Reported measurements

Mg2Al3 (R3m, β') by measurement -> unit cell a = 19.968 Å, c = 48.911 Å
Rb3Tm2Br9 (R-3c, powder, Cs3Tl2Cl9 type) by measurement -> unit cell a = 13.383 Å, c = 19.134 Å
SrCeF6 (hexagonal) by measurement -> unit cell a = 7.065 Å, c = 7.24 Å
Y3Ga3InCrO12 (Ia-3d, garnet) by measurement -> unit cell a = 12.417 Å
Li7Pb2 (hexagonal) by measurement -> unit cell a = 4.751 Å, c = 8.589 Å
Gd2S3 (α) by measurement -> unit cell a = 7.338 Å
CuBr by measurement -> unit cell a = 5.69 Å
Rh0.942Cr0.058 (Fm-3m, α fcc, quenched from 900 °C) by measurement -> unit cell a = 3.792 Å
Ba(Ca0.5W0.5)O3 (perovskite, (NH4)3FeF6 type) by measurement -> unit cell a = 8.39 Å
La0.7Sr0.3MnO3 (cubic) by measurement -> unit cell a = 3.87 Å
Sn2Co3S1.4Se0.6 (rhombohedral) by measurement -> unit cell a = 5.389 Å, c = 13.374 Å
Cd(OH)Cl (P63mc, E0_3 type) by measurement -> unit cell a = 3.67 Å, c = 10.29 Å
Fe1.02Mn0.92Mg0.04SiO4 (olivine) by measurement -> unit cell a = 4.844 Å, b = 10.577 Å, c = 6.146 Å
AuZr3 (P42/mnm, sigma) by measurement -> unit cell a = 10.58 Å, c = 5.53 Å
Ag41.7In43.2Yb15.1 (Pa-3, 2/1 approximant, Tsai-type) by measurement -> unit cell a = 24.869 Å
K2Fe(CN)5NO(H2O)1.25 by measurement -> unit cell a = 9.706 Å, b = 18.826 Å, c = 25.258 Å
Cr2S3 (rhombohedral) by measurement -> unit cell a = 5.939 Å, c = 16.65 Å
Mg6Cr2(OH)16CO3(H2O)4 (stichtite, rhombohedral, a and c both doubled relative to observed cell) by measurement -> unit cell a = 6.18 Å, c = 46.38 Å
Pb3Bi4Te4S5 (trigonal) by measurement -> unit cell a = 4.23 Å, c = 60 Å
CeSi2 (I41/amd, ThSi2 type) by measurement -> unit cell c = 13.81 Å
LuPO4 (I41/amd, zircon) by measurement -> unit cell a = 6.798 Å, c = 5.961 Å
UAl2Si2 (Pm-3m, AuCu3 type, partly disordered, different sample) by measurement -> unit cell a = 4.176 Å
CeMg (Pm-3m, CsCl type) by measurement -> unit cell a = 3.901 Å
Pd3B (orthorhombic) by measurement -> unit cell a = 5.463 Å, b = 7.567 Å, c = 4.852 Å
Pd7P3 (hexagonal axes) by measurement -> unit cell a = 11.94 Å, c = 7.04 Å
Ba2GeS4 (orthorhombic) by measurement -> unit cell a = 8.96 Å
Al2O3 (R-3c, ruby, Cr3+-doped laser crystal) by measurement -> unit cell a = 4.759 Å, c = 12.989 Å
Mn2Fe(CN)6(H2O)8 (monoclinic) by measurement -> unit cell a = 9.44 Å, b = 7.52 Å, c = 12.4 Å
Ba2Ge2Te5 (orthorhombic) by measurement -> unit cell a = 13.388 Å
Mn5(OH)8OOH (double-layer, similar to C19) by measurement -> unit cell a = 3.2 Å, c = 23.1 Å
NiMn2O4 (Fd-3m, H1_1 (spinel type)) by measurement -> unit cell a = 8.4 Å
SrFeO2.75 (Pm-3m, cubic perovskite, oxygen-deficient, composition approximate; a reported independent of oxygen vacancy content) by measurement -> unit cell a = 3.853 Å